[experimental] Mo6Fe7 (R-3m, D8_5): unit cell = a = 4.755 Å, c = 25.716 Å
[experimental] TbMo6S8 (R-3, rhombohedral, hexagonal axes): unit cell = a = 9.09 Å, c = 11.3 Å
[experimental] Sc2(WO4)3 (orthorhombic): unit cell = a = 9.596 Å, b = 13.3 Å, c = 9.512 Å
[experimental] Pu (β (monoclinic), 463 K): unit cell = a = 9.284 Å, b = 10.463 Å, c = 7.859 Å
[experimental] ZnS (hexagonal): unit cell = a = 3.822 Å, c = 6.259 Å
[experimental] Bi4TeS2 (R-3m, joseite A): unit cell = a = 4.25 Å, c = 39.77 Å
[experimental] Fe3(OH)6Cl (R-3m, powder, green rust GR1, interlayer water omitted from formula): unit cell = a = 3.19 Å, c = 23.85 Å
[experimental] GdB2C2 (tetragonal): unit cell = a = 3.792 Å, c = 3.64 Å
[experimental] TiAg (P4/mmm, L1_0 (CuAu type), ordered f.c. tetragonal, face-centred tetragonal cell): unit cell = a = 4.104 Å, c = 4.077 Å
[experimental] Al2O3 (delta, tetragonal): unit cell = a = 7.97 Å, c = 23.47 Å
[experimental] Co5Te9 (B8-C6 (NiAs-CdI2 type), 64.29 at.% Te): unit cell = a = 3.802 Å, c = 5.409 Å
[experimental] NbBr5 (monoclinic): unit cell = a = 19.2 Å, b = 18.55 Å, c = 6.1 Å